{"formula": "SiC (6H, acceptor, for Al)", "source": "experimental", "defect level above the valence band [meV]": 242}